Values from experiment

## Bi2O3 (film)
Measured results
breakdown field: 0.7 MV/cm

## MgO (film, forward bias at 5 mA/cm2, deposited at 100 C on n-GaN with RF oxygen plasma)
Measured results
breakdown field: 2.3 MV/cm

## SiC (3C, doping concentration 1e17 cm-3)
Measured results
breakdown field: 1.8 MV/cm

## NaCl (dc, 0.002 cm thick, along [110], 298 K)
Measured results
breakdown field: 2 MV/cm

## SiC (P63mc, 1e+17 carriers per cm³, 6H, n-type, donor density 1e17 cm-3, along c)
Measured results
breakdown field: 3 MV/cm

## ZrO2 (typical dielectric strength of material)
Measured results
breakdown field: 0.05 MV/cm

## SiC (wurtzite)
Measured results
breakdown field: 3.8 MV/cm

## Si3N4 (amorphous, film, approximate value)
Measured results
breakdown field: 10 MV/cm

## MgAl2O4 (Fd-3m, ceramic, spinel, ceramic of density 3.3 g/cm3)
Measured results
breakdown field: 0.1 MV/cm

## BeO (ceramic, substrate of density 2.9 g/cm3, 50 Hz)
Measured results
breakdown field: 0.1 MV/cm

## Al2O3 (amorphous, film, ALD film from Al(CH3)3 and H2O)
Measured results
breakdown field: 8 MV/cm

## GaN
Measured results
breakdown field: 2.4 MV/cm